Bi2Te3 (R-3m, at 640 nm, tellurobismuthite, R2 of bireflectance pair, polished section) | measured | reflectance 64.8 %
Al (at 8000 nm, polished metal) | measured | reflectance 96.9 %
Ti2NC (at 589 nm, cochranite) | measured | reflectance 31.5 %
FeAsS (arsenopyrite, white light, natural mineral, mean value) | measured | reflectance 53.7 %
Bi7Te3 (R-3m, at 700 nm, hedleyite, R2 of anisotropic polished section, natural mineral) | measured | reflectance 69.5 %
FeO(OH) (Pnma, at 700 nm, goethite, minimum) | measured | reflectance 12 %
Cu (film, at 220 nm, freshly evaporated mirror coating) | measured | reflectance 40.4 %
Pb4FeSb6S14 (at 472 nm, jamesonite, in the basal plane) | measured | reflectance 36.3 %
InP (at 1239 nm) | measured | reflectance 28 %
Cd (at 589 nm, derived from measured n and k) | measured | reflectance 84 %
Al (film, at 650 nm, evaporated on glass, 293 K) | measured | reflectance 82 %
AgHgAsS3 (C2/c, at 580 nm, laffittite, R2, higher of two polarisations) | measured | reflectance 30.8 %
Ni (film, at 9000 nm, freshly evaporated) | measured | reflectance 96 %
Mo (at 2000 nm, polished, near-normal incidence) | measured | reflectance 81.6 %
NiAs (P63/mmc, niccolite, orange light, in the basal plane) | measured | reflectance 57.1 %
Sb (white light (3050 K source), relative to pyrite 54.5%, mean over orientations, 298 K) | measured | reflectance 74.5 %
Fe1.5Cr0.2 (Pm-3m, at 640 nm, chromferide) | measured | reflectance 59 %
Ir (at 550 nm, specular) | measured | reflectance 70 %
Ag (film, at 900 nm) | measured | reflectance 99.3 %
Cu (film, at 800 nm) | measured | reflectance 98.1 %
HgTe (at 546 nm, coloradoite, in air, natural mineral) | measured | reflectance 36.4 %
MoS2 (at 546 nm, molybdenite, approximate, in air, minimum over crystal orientations) | measured | reflectance 19 %
Sr (at 250 nm, smooth surface, 298 K) | measured | reflectance 33 %
Pt (at 413 nm) | measured | reflectance 56.5 %